Experiments find that InP (5.8e+17 carriers per cm³, direct gap, n-type, linear coefficient of quadratic fit, photoluminescence, 298 K) has a pressure slope of the gap of 84.8 meV/GPa.
Experiments find that EuS has a pressure slope of the gap of -79 meV/GPa.
Experiments find that Cd0.85Mn0.15S (direct gap, linear coefficient of quadratic fit) has a pressure slope of the gap of 27 meV/GPa.
Experiment gives Si (indirect) a pressure slope of the gap of -14.1 meV/GPa.
Experiment gives ZnS (linear coefficient) a pressure slope of the gap of 64 meV/GPa.
Experiments find that CdS (P63mc, wurtzite, direct gap) has a pressure slope of the gap of 45 meV/GPa.
Experiments find that ZnSiP2 (I-42d, chalcopyrite, pseudodirect, lowest gap, up to 56 kbar, optical absorption under pressure, 300 K) has a pressure slope of the gap of -20.5 meV/GPa.
Experiment gives Cd0.73Zn0.27Se (P63mc, wurtzite) a pressure slope of the gap of 35.4 meV/GPa.
Experiments find that PbWO4 (I41/a, scheelite, direct gap) has a pressure slope of the gap of -62 meV/GPa.
Experiments find that C70 (fullerene, initial slope of absorption edge, optical absorption) has a pressure slope of the gap of -100 meV/GPa.
Experiment gives Al0.5Ga0.5N a pressure slope of the gap of 40 meV/GPa.
Experiments find that GaN (P63mc, wurtzite, direct gap, from free-exciton emission, linear term of quadratic fit, photoluminescence, 10 K) has a pressure slope of the gap of 39 meV/GPa.
Experiments find that Si (indirect gap, Gamma-X) has a pressure slope of the gap of -15 meV/GPa.
Experiment gives HgTe (signed Gamma6-Gamma8 gap E0, inverted (negative)) a pressure slope of the gap of 138 meV/GPa.